composition	static permittivity (experimental)
KF (Fm-3m, rock-salt)	5.8
BaTiO3 (tetragonal, constant strain, in the basal plane)	2000
Ta2O5 (film, at 100 kHz, crystalline, annealed at 700 C, on Pt-coated Si, 298 K)	50.4
Ca4.18Co0.82Nb2TiO12 (ceramic, microwave frequency (about 4 GHz))	37
H2O (P63/mmc, ice Ih, 273 K)	94
BaTiO3 (eps33, constant stress, along poling axis, along c)	168
Ba3(VO4)2 (ceramic, at microwave frequency)	13
Zr0.8Sn0.2TiO4 (ceramic, microwave frequency)	40
Ho2BaCuO5 (ceramic, microwave frequency)	15.3
Na3AlF6 (cryolite)	8.1
Ta2O5 (film, at 100 kHz, crystalline, annealed at 650 C, on Pt-coated Si, 298 K)	45.6
TiO2 (P42/mnm, rutile, in the basal plane, 293 K)	90
ZnO (P63mc, wurtzite)	8.75
U3O8	41.77
CaTiO3 (ceramic, perovskite, microwave frequency)	170
Si3N4 (amorphous, film, CVD film, approximate value)	7
KGaGe3O8 (C2/m, ceramic, at ~13 GHz)	6.2
SiC (P63mc, 6H, along a)	9.66
BaSO4 (barite, radio frequencies, natural mineral, along a)	7.1
BaTiO3 (ceramic, tetragonal, coarse-grained, approximate, 298 K)	1500
P (black phosphorus, E parallel y, extrapolated to zero frequency, along y, 300 K)	10.6
CaWO4 (at 1.59 kHz, along c, 297.5 K)	9.5
Al2O3 (film, at 1 MHz, laser CVD at 400 C, Al:O 0.69)	10.2
ZnAl2O4 (ceramic, spinel, at microwave frequency)	8.5